Laboratory data

## Ir0.5Te0.5 (approximate)
Lab-measured results
superconducting temperature: 3 K

## MgCNi3 (powder, cubic MgCNi3 type, approximate)
Lab-measured results
superconducting temperature: 7 K

## Bi2Sr2CaCu2O8 (Bi-2212)
Lab-measured results
superconducting temperature: 90 K

## La1.8Sr0.2CuO4 (onset, oxygen content 4-y)
Lab-measured results
superconducting temperature: 38 K

## Sr3.8Ca0.2V2O6Fe2As2 (5% Ca substitution for Sr, nominal oxygen content)
Lab-measured results
superconducting temperature: 30 K

## ScRu4B4 (LuRu4B4 type, tetragonal)
Lab-measured results
superconducting temperature: 7.2 K

## V3Ga (Pm-3n, A15, order parameter 0.98, 1250 °C slow cooled)
Lab-measured results
superconducting temperature: 15 K

## YBa2Cu3O7 (film, orthorhombic, polycrystalline film on bare Si, dc-sputtered at 650 C, depressed relative to bulk)
Lab-measured results
superconducting temperature: 76 K

## URu2Si2
Lab-measured results
superconducting temperature: 1.4 K

## Al (film, 150 nm thick film)
Lab-measured results
superconducting temperature: 1.2 K

## (Sm0.93Ce0.07)2CuO4
Lab-measured results
superconducting temperature: 18 K

## TlBa2Ca3Cu4O11 (Tl-1234, highest reported, nominal oxygen content)
Lab-measured results
superconducting temperature: 127 K

## La70Cu30 (amorphous, liquid-quenched metallic glass)
Lab-measured results
superconducting temperature: 3.5 K

## Mo6S6I2 (Chevrel phase)
Lab-measured results
superconducting temperature: 14 K

## Mo0.6Re0.4 (α-Mo structure (bcc), bulk alloy, approximate composition at phase boundary, maximum Tc)
Lab-measured results
superconducting temperature: 12 K

## TlBa2Ca3Cu4O11
Lab-measured results
superconducting temperature: 110 K